K3NaFeCl6 (R-3c, rinneite) by measurement -> unit cell a = 11.98 Å, c = 13.84 Å
Rh3Pb2Se2 (hexagonal axes) by measurement -> unit cell a = 5.8 Å, c = 13.92 Å
Hg2Cl2 (I4/mmm, calomel) by measurement -> unit cell a = 4.479 Å, c = 10.905 Å
VC (fcc) by measurement -> unit cell a = 4.18 Å
Li3OCl (Pm-3m, antiperovskite) by measurement -> unit cell a = 3.91 Å
CaVO3 (orthorhombic perovskite) by measurement -> unit cell a = 5.326 Å, b = 7.547 Å, c = 5.352 Å
Y13Pd40Sn31 (P63/mmc) by measurement -> unit cell a = 19.891 Å, c = 9.246 Å
Mn2O3 (orthorhombically distorted bixbyite, Pcab setting, 298 K) by measurement -> unit cell a = 9.412 Å
PbBi2Te2S2 (aleksite, trigonal) by measurement -> unit cell a = 4.24 Å
FeNbSi (TiNiSi type) by measurement -> unit cell a = 6.231 Å, b = 3.677 Å, c = 7.19 Å
BaSn0.9Fe5.47O11 (P-3m1, powder, trigonal) by measurement -> unit cell a = 5.937 Å, c = 14.336 Å
La3Ni2B2N3 (tetragonal) by measurement -> unit cell c = 20.538 Å
Co3Sn2 (P63/mmc, NiAs type, composition may deviate from nominal) by measurement -> unit cell a = 4.1 Å, c = 5.16 Å
GeSn0.5Pb1.5Se3S (cubic high-temperature Pb2GeS4 type) by measurement -> unit cell a = 14.428 Å
Bi9Ti3Fe5O27 by measurement -> unit cell a = 5.491 Å, b = 5.502 Å, c = 76.2 Å
Pb0.835Mg0.67Al10.33O17 (β''-Al2O3) by measurement -> unit cell a = 5.61 Å, c = 33.967 Å